- ZnIn2Se4 (incongruent): melting point (experimental) 980 °C
- LiAlO2 (tetragonal): melting point (experimental) 1700 °C
- TiAl (γ, incongruent): melting point (experimental) 1460 °C
- Nb2C (hexagonal, approximate): melting point (experimental) 3087 °C
- O3 (solid): melting point (experimental) -193 °C
- Ni2Al3: melting point (experimental) 1133 °C
- Tl2S (tetragonal, melt decomposes): melting point (experimental) 448 °C
- Li2GeO3: melting point (experimental) 1239 °C
- Gd2SiO5: melting point (experimental) 1950 °C
- KCl (face-centered cubic): melting point (experimental) 770 °C
- CdI2 (CdI2 type): melting point (experimental) 388 °C
- Y2O3: melting point (experimental) 2425 °C
- KO2: melting point (experimental) 510 °C
- Pt0.851Ni0.149 (solidus): melting point (experimental) 1740 °C
- Ta2O5: melting point (experimental) 1880 °C
- CaYAlO4 (I4/mmm, K2NiF4 type): melting point (experimental) 1815 °C